Measured properties

Na2SO4 (298 K) was studied experimentally, and its formation enthalpy equals -333.5 kcal/mol.

Ni7Si13 (298 K) was studied experimentally, and its formation enthalpy equals -150.1 kcal/mol.